Measured properties

As measured, CaZnAsO4(OH) (austinite, specific gravity) is found to have a density of 4.1 g/cm³.

Pt0.552Rh0.448 (Pt-30 wt% Rh alloy) was studied experimentally, and its density equals 18 g/cm³.

Ca2ZnSi2O7 (P-421m, hardystonite, calculated from X-ray cell) was studied experimentally, and its density equals 3.4 g/cm³.

As measured, CaAl2Si4O12(H2O)4 (laumontite) is found to have a density of 2.3 g/cm³.